{"formula": "TaS2 (P63/mmc, 2H)", "source": "experimental", "superconducting temperature [K]": 1}
{"formula": "SmBa2Cu3O7 (orthorhombic, oxygen content 7-x)", "source": "experimental", "superconducting temperature [K]": 89}
{"formula": "YBa2Cu3O7 (oxygen content 7-x, x below about 0.1)", "source": "experimental", "superconducting temperature [K]": 93}
{"formula": "Nb0.99976O0.00024 (oxygen in solid solution)", "source": "experimental", "superconducting temperature [K]": 9.2}
{"formula": "Pb2Pd (I4/mcm, C16)", "source": "experimental", "superconducting temperature [K]": 3}
{"formula": "KC8 (stage 1, prepared from powdered pyrolytic graphite)", "source": "experimental", "superconducting temperature [K]": 0.08}
{"formula": "Ca4Al2O6Fe2P2 (42622 type, maximum Tc)", "source": "experimental", "superconducting temperature [K]": 17}
{"formula": "Mo3Si (Pm-3n, A15, highest reported, composition may deviate from 3:1)", "source": "experimental", "superconducting temperature [K]": 1.7}
{"formula": "ErBa2Cu3O7 (ceramic, orthorhombic 1-2-3, zero resistance; oxygen content 7-delta)", "source": "experimental", "superconducting temperature [K]": 94}
{"formula": "La3S4 (body-centred)", "source": "experimental", "superconducting temperature [K]": 8.2}
{"formula": "PrOs4Sb12 (upper of two split transitions)", "source": "experimental", "superconducting temperature [K]": 1.9}
{"formula": "Tl", "source": "experimental", "superconducting temperature [K]": 2.4}
{"formula": "Mo3(Se0.8S0.2)4 (Mo3Se4 type, upper end of transition width, zero pressure)", "source": "experimental", "superconducting temperature [K]": 3.5}
{"formula": "PbNb3 (Pm-3n, A15, synthesised at high pressure)", "source": "experimental", "superconducting temperature [K]": 9.6}
{"formula": "Tl2Ba2CaCu2O8 (nominal oxygen content)", "source": "experimental", "superconducting temperature [K]": 119}
{"formula": "Sr4V2O6Fe2As2 (42622 type, maximum Tc)", "source": "experimental", "superconducting temperature [K]": 37}
{"formula": "PdH0.87 (Fm-3m, NaCl type)", "source": "experimental", "superconducting temperature [K]": 4}
{"formula": "NbC0.808 (powder, cubic)", "source": "experimental", "superconducting temperature [K]": 1.1}
{"formula": "RbFe2As2 (undoped, bulk superconductivity)", "source": "experimental", "superconducting temperature [K]": 2.6}
{"formula": "Ti78Nb20Ga1Sb1 (cold-worked wire, quenched from 950 C before final working)", "source": "experimental", "superconducting temperature [K]": 5.8}
{"formula": "Cd (P63/mmc, hcp)", "source": "experimental", "superconducting temperature [K]": 0.56}
{"formula": "Rb3C60 (Fm-3m, fcc)", "source": "experimental", "superconducting temperature [K]": 30}
{"formula": "Na2RbC60", "source": "experimental", "superconducting temperature [K]": 3.5}
{"formula": "Ti0.6019Mo0.3981 (Im-3m, polycrystal, β, quenched from 1300 °C)", "source": "experimental", "superconducting temperature [K]": 2.8}